Experimental results

formula, source, unit cell
"CoP3 (Im-3, skutterudite)", experimental, a = 7.705 Å
"Hf5Sn3 (P63/mcm, Mn5Si3 type)", experimental, a = 8.39 Å
"SrMnO3 (P63/mmc, 4H)", experimental, "a = 5.443 Å, c = 9.07 Å"
"Ni3(OH)4(CO3)(H2O)4 (zaratite, cubic)", experimental, a = 6.16 Å